Values from experiment

- Ni3Si (high-temperature phase): melting point (experimental) 1170 °C
- Pa: melting point (experimental) 1560 °C
- SmF2 (Fm-3m, fluorite): melting point (experimental) 1420 °C
- Rb2CdBr4: melting point (experimental) 359 °C
- ZrO2 (zirconia with under 2% HfO2): melting point (experimental) 2720 °C
- HfO2 (Fm-3m, cubic fluorite): melting point (experimental) 2900 °C
- XeF2(SbF5)6: melting point (experimental) 34 °C
- Cl2 (solid): melting point (experimental) -101 °C
- Fe (whisker): melting point (experimental) 1540 °C
- LiI(H2O)1 (congruent melting of hydrate): melting point (experimental) 130 °C
- KThCl5: melting point (experimental) 457 °C
- CaF2 (Fm-3m, CaF2 type): melting point (experimental) 1420 °C